Experimental results

composition	heat of fusion (measured) [kJ/mol]
TeF4	26.57
Na2CrO4	24.7
K2CrO4 (hexagonal)	28.87
P4O10 (H (hexagonal))	27.2
YbI2	27
Sn	6.694
Cl2 (solid)	6.76
Au	12.81
Sn (β (white))	7.07
AgF2	18.4
Zr	19.98
FeO (wustite, nominal composition)	31.3